Laboratory data

compound, source, static permittivity
"SiO2 (amorphous, at 1 MHz, fused quartz, 298 K)", experimental, 3.78
"BaCO3 (at 0.2 MHz, 291 K)", experimental, 8.53
"ZnS (polycrystal, DC, 298 K)", experimental, 8.4
"AgBr (at 5 K or lower, 5 K)", experimental, 10.6
"Al2O3 (ceramic, 99.9% pure, at 1 kHz)", experimental, 10.1
"GaP (F-43m, zincblende, clamped, 298 K)", experimental, 11.1
"Ba3MgNb2O9 (ceramic, hexagonal perovskite, at 1 kHz)", experimental, 33
"La3Ta0.5Ga5.5O14 (langasite type, along a, 298 K)", experimental, 19.6
"Si3N4 (amorphous, film, typical value, stoichiometric)", experimental, 7.5
"BaZr0.20Ti0.80O3 (film, perovskite, polycrystalline film on Pt/Ti/SiO2/Si, zero bias field, at 100 kHz)", experimental, 641
KCl, experimental, 4.78
"BaTiO3 (ceramic, grain size 0.86 um, 298 K)", experimental, 4500
"BaTiO3 (along c, 303 K)", experimental, 106
"Y3Fe5O12 (polycrystal, garnet, at 9 GHz, 293 K)", experimental, 16.7
"CaO (Fm-3m, rocksalt)", experimental, 11.1
"PbTi0.441Zr0.539Cd0.01W0.01O3 (ceramic, poled, constant stress, along poling axis, along c)", experimental, 670
"Sr2LaLiNb2O9 (ceramic, at 8.9 GHz)", experimental, 29
"Ni0.5Zn0.5Fe2O4 (ceramic, microwave frequency)", experimental, 10.6
"BaNb2O6 (ceramic, hexagonal, microwave frequency)", experimental, 42
"Pb0.5Bi0.5Ti0.5Sc0.15Fe0.35O3 (ceramic, perovskite)", experimental, 684
"Al2O3 (ceramic, 99.5% alumina, microwave)", experimental, 9.6
"(Ba0.7Sr0.3)0.995Nd0.005TiO3 (ceramic, tetragonal, at 1 kHz)", experimental, 2058
"Bi0.62Pb0.38Mg0.31Ti0.69O3 (ceramic, sintered at 1075 C)", experimental, 625
"LiNbO3 (unclamped, congruent, doped 2.5 mol% ZrO2, in the basal plane, 298 K)", experimental, 80